Reported measurements

Experiments find that Pd3Hf (P63/mmc, DO24) has a unit cell of a = 5.595 Å, c = 9.192 Å.

Experiment gives Al6K0.67O9.33 (mullite type) a unit cell of a = 7.693 Å, b = 7.673 Å, c = 2.932 Å.

Experiment gives V2C (α, orthorhombic) a unit cell of b = 5.74 Å.

Experiments find that HoH2 (Fm-3m, fluorite type) has a unit cell of a = 5.165 Å.

Experiment gives Cd44Al88Si104O384(H2O)233 (Fd-3, zeolite X, hydrated) a unit cell of a = 24.797 Å.

Experiments find that TiMn1.8V0.2 (Laves phase) has a unit cell of a = 4.828 Å, c = 7.916 Å.

Experiments find that SmBa2Cu3O7 (orthorhombic) has a unit cell of c = 11.75 Å.

Experiments find that PbAl3(PO4)2(OH)5(H2O) (plumbogummite) has a unit cell of c = 16.789 Å.